[measured] Gd2Fe14B (8j1 site, for Fe, 4.2 K): hyperfine field = 33 T
[measured] Fe (dilute Po impurity implanted in iron, for Po): hyperfine field = 238 T
[measured] Fe (dilute impurity in iron host, for Kr): hyperfine field = 66 T
[measured] Y2Co14B (16k2 site, for Co, 4.2 K): hyperfine field = 16 T
[measured] Fe81Ga19 (D03, mean field, intermediate site with Fe on Ga positions, off-stoichiometric D03, for Fe, 298 K): hyperfine field = 26 T
[measured] LaFe0.5Co0.5O3 (powder, hexagonal perovskite, average of a broad field distribution, for Fe, 298 K): hyperfine field = 26 T
[measured] Fe (α, iron metal in activated carbon, for Fe, 298 K): hyperfine field = 33 T
[measured] Fe0.88Si0.12 (Fe with 3 Si nearest neighbours, for Fe): hyperfine field = 24 T
[measured] MnF2 (P42/mnm, rutile, dilute Fe2+ impurity on Mn site, for Fe, 4.2 K): hyperfine field = 23 T
[measured] SrFe12O19 (M-type hexaferrite, 4f1 tetrahedral site, for Fe, 298 K): hyperfine field = 50 T
[measured] Fe3O4 (Fd-3m, spinel, at dilute substitutional 111Cd impurity, extrapolated to 0 K, for Cd): hyperfine field = 14 T
[measured] Fe0.88Si0.12 (Fe with 0 Si nearest neighbours, for Fe): hyperfine field = 33 T
[measured] Fe2O3 (maghemite, tetrahedral A site, well crystallized, for Fe, 298 K): hyperfine field = 50 T
[measured] La0.33333Sr0.66667FeO3 (powder, perovskite, Fe5+ site, for Fe, 200 K): hyperfine field = 24 T
[measured] TmFe4B (6i site, 3 B neighbours, for Fe, 300 K): hyperfine field = 10 T
[measured] La2Co14B (16k1 site, for Co, in the basal plane, 4.2 K): hyperfine field = 9.9 T